Laboratory data

- BaO: Grüneisen parameter (measured) 1.6
- FeS2: Grüneisen parameter (measured) 1.5
- CsI: Grüneisen parameter (measured) 2
- NbO2 (tetragonal, Hill average from single-crystal constants, 298 K): Grüneisen parameter (measured) 1.2
- Y: Grüneisen parameter (measured) 0.89
- CaF2 (from thermal expansion, thermal and elastic data, 298 K): Grüneisen parameter (measured) 1.9
- KTaO3 (Pm-3m, cubic perovskite, 298 K): Grüneisen parameter (measured) 1.4
- Mg2Si (high-temperature value): Grüneisen parameter (measured) 1.3